## KHSO4 (mercallite)
Experimental results
unit cell: a = 9.79 Å, b = 18.93 Å, c = 8.4 Å

## Y3Fe5O12 (body-centred cubic, 298 K)
Experimental results
unit cell: a = 12.376 Å

## CuAl6(PO4)4(OH)8(H2O)4 (turquoise)
Experimental results
unit cell: a = 7.424 Å, b = 7.629 Å, c = 9.91 Å

## BaCl2 (orthorhombic α)
Experimental results
unit cell: a = 7.878 Å, b = 4.714 Å, c = 9.415 Å

## ZnIn2Se4 (I-4, defect chalcopyrite, 298 K)
Experimental results
unit cell: a = 5.69 Å, c = 11.4 Å

## ThSi2 (β, hexagonal)
Experimental results
unit cell: a = 4.136 Å, c = 4.126 Å

## Ba0.67Ru4O8 (cell with tripled c axis)
Experimental results
unit cell: a = 9.837 Å, c = 9.374 Å

## Lu2Si2O7 (thortveitite type, monoclinic)
Experimental results
unit cell: a = 6.766 Å, b = 8.841 Å, c = 4.72 Å

## TiTe2 (P-3m1, CdI2 type)
Experimental results
unit cell: a = 3.778 Å

## Y2O2Bi (I4/mmm, polycrystal, ThCr2Si2 type, nominal O content x = 1.2, reductive)
Experimental results
unit cell: a = 3.872 Å, c = 13.233 Å

## Nd1.1Fe3CoB4 (rare-earth sublattice subcell of composite structure, 298 K)
Experimental results
unit cell: c = 3.548 Å

## SrFe4Sb12 (Im-3, filled skutterudite)
Experimental results
unit cell: a = 9.178 Å

## Pb4SO4(CO3)2(OH)2 (leadhillite)
Experimental results
unit cell: a = 9.08 Å, b = 20.76 Å, c = 11.56 Å

## Ti4GeC3 (P63/mmc)
Experimental results
unit cell: a = 3.1 Å, c = 22.85 Å

## Fe23Lu6 (Fm-3m, Th6Mn23 type)
Experimental results
unit cell: a = 12 Å

## LaNi3.55Co0.75Mn0.4Al0.3
Experimental results
unit cell: c = 4.032 Å

## Mn0.90Pt1.10 (P4/mmm, CuAuI type, face-centred tetragonal cell, 298 K)
Experimental results
unit cell: a = 3.97 Å, c = 3.73 Å

## Nb3Si (bct)
Experimental results
unit cell: a = 10.21 Å, c = 5.19 Å

## InN (3C, 298 K)
Experimental results
unit cell: a = 4.98 Å

## In(OH)3 (Pn-3m)
Experimental results
unit cell: a = 7.958 Å

## Na2Sn(OH)6 (S1_2)
Experimental results
unit cell: a = 5.96 Å, c = 14.2 Å

## Ag2IF (monoclinic, monoclinic angle given as alpha = 86.5 deg)
Experimental results
unit cell: a = 4.72 Å, b = 7.66 Å, c = 6.36 Å

## Rh2S3 (orthorhombic)
Experimental results
unit cell: a = 8.462 Å, c = 6.138 Å

## BaY2NiO5
Experimental results
unit cell: a = 3.77 Å, b = 5.776 Å, c = 11.358 Å